KCl0.402Br0.598 (Fm-3m, rock salt, X-ray density, 298 K) by measurement -> density 2.5 g/cm³
MgSiO3 (P21/c, clinoenstatite, theoretical density from lattice parameters) by measurement -> density 3.2 g/cm³
Zn2Fe(PO4)2(H2O)4 (phosphophyllite) by measurement -> density 3.1 g/cm³
RhBr3 by measurement -> density 5.6 g/cm³
PbFe4O7 (P312, plumboferrite, calculated from X-ray cell) by measurement -> density 6.5 g/cm³
Ag2Te (cubic) by measurement -> density 7.7 g/cm³
Ga2Te5 (I4/m, tetragonal, directly measured density) by measurement -> density 5.8 g/cm³
Cr3C2 (Pnma, tongbaite, calculated from the unit cell) by measurement -> density 6.7 g/cm³
Ag0.397Pd0.603 (polycrystal, annealed) by measurement -> density 11 g/cm³
Rh (Fm-3m, fcc) by measurement -> density 12 g/cm³
NaI (cubic, 273 K) by measurement -> density 3.7 g/cm³
Cu3DyS3 (P-3, trigonal) by measurement -> density 5.9 g/cm³
K3Cr(CN)6 (P21/c) by measurement -> density 1.7 g/cm³
Th (printed as specific gravity) by measurement -> density 12 g/cm³
BaO2(H2O2)2 (γ) by measurement -> density 3.6 g/cm³
Fe3Mg(OH)6Cl2 (R-3, kuliginite, calculated from X-ray cell) by measurement -> density 3 g/cm³
Sc2(SO4)3 (293 K) by measurement -> density 2.6 g/cm³
BaGa2GeS6 (trigonal, calculated from lattice parameters) by measurement -> density 3.9 g/cm³
H2O (ice I, 263 K) by measurement -> density 0.92 g/cm³
Os (given as specific gravity, 293 K) by measurement -> density 23 g/cm³
CuPb3Bi7S10Se4 (nordstromite) by measurement -> density 7.1 g/cm³
Al2Si2O5(OH)4 (powder, kaolin, filler-grade mineral) by measurement -> density 2.6 g/cm³
Hg3(SO4)O2 (schuetteite) by measurement -> density 8.2 g/cm³
Fe3Al2Si3O12 (almandine, X-ray density, synthetic end member) by measurement -> density 4.3 g/cm³
Cu2Ga4Te7 (F-43m, sphalerite, experimental, not X-ray) by measurement -> density 5.8 g/cm³
BaSO4 (Pnma, baryte, natural, about 3% Sr) by measurement -> density 4.5 g/cm³
Ca(IO3)2 (monoclinic, 288 K) by measurement -> density 4.5 g/cm³
InSmS3 (Pbam, orthorhombic) by measurement -> density 5 g/cm³
InSbSe3 (α, orthorhombic) by measurement -> density 6.2 g/cm³
PbS (galena, natural crystal) by measurement -> density 7.6 g/cm³
USn3 by measurement -> density 10 g/cm³
OsB2 (orthorhombic, theoretical density) by measurement -> density 13 g/cm³